Reported measurements

compound	linear thermal expansion coefficient (measured) [10⁻⁶/K]
Ag (moderate temperatures, up to 400 F)	19.8